Measured properties

GaAs (F-43m, zincblende, direct, 0 K) was studied experimentally, and its band gap equals 1.52 eV.

As measured, Cu2O (cubic, direct, parity-forbidden, 4.2 K) is found to have a band gap of 2.18 eV.

As measured, GaAs0.6P0.4 (direct, approximate) is found to have a band gap of 1.9 eV.

Ga0.52In0.48P (film, LPE layer on GaAs, 300 K) was studied experimentally, and its band gap equals 1.85 eV.

Ga0.516In0.484P (composition lattice-matched to GaAs, 298 K) was studied experimentally, and its band gap equals 1.91 eV.

As measured, Cu2O (series limit of yellow excitons, one-photon absorption, 4.2 K) is found to have a band gap of 2.17 eV.

BeS was studied experimentally, and its band gap equals 5.5 eV.

KCl (approximate, exciton absorption not clearly separated, optical absorption) was studied experimentally, and its band gap equals 8.5 eV.

As measured, SiO2 (amorphous, film, 40 nm ALD film on Si, XPS O 1s energy loss) is found to have a band gap of 8.6 eV.

As measured, ZnSe (F-43m, zincblende, direct, 300 K) is found to have a band gap of 2.71 eV.

As measured, Ga4B2O9 (powder, sol-gel synthesis) is found to have a band gap of 4.46 eV.

SnS (orthorhombic, indirect, optical absorption, 300 K) was studied experimentally, and its band gap equals 1.08 eV.

Cu2O was studied experimentally, and its band gap equals 1.96 eV.

GaAs (77 K) was studied experimentally, and its band gap equals 1.51 eV.

As measured, SiC (P63mc, 4H, below 5 K, 5 K) is found to have a band gap of 3.26 eV.

As measured, Bi2Te3 (trigonal, indirect, 298 K) is found to have a band gap of 0.14 eV.

Mg2GeSe4 (orthorhombic) was studied experimentally, and its band gap equals 2.02 eV.

As measured, RbBr (film, absorption shoulder assigned to onset of band-to-band transitions, optical absorption) is found to have a band gap of 7.7 eV.

As measured, GaAs (direct, optical transmission, 473 K) is found to have a band gap of 1.35 eV.

AlSb (indirect, approximate absorption edge, optical absorption) was studied experimentally, and its band gap equals 1.6 eV.

ZnS (F-43m, zincblende, direct, Γ15v to Γ1c) was studied experimentally, and its band gap equals 3.7 eV.

As measured, Ga0.513In0.487P (film, PL peak energy, partially ordered, grown on (001) GaAs, composition from Raman, photoluminescence peak, 298 K) is found to have a band gap of 1.81 eV.

As measured, TiO2 (I41/amd, anatase, bulk, from 385 nm absorption edge) is found to have a band gap of 3.2 eV.

SnS (Pnma, herzenbergite, indirect) was studied experimentally, and its band gap equals 1.1 eV.